Measured properties

By experiment, one obtains for Fe2O3 (at 600 nm, hematite, maximum) a reflectance of 29 %.

Measurements on Pd5Sb2 (at 580 nm, stibiopalladinite, R2 of anisotropic section, minor Cu) yield a reflectance of 55 %.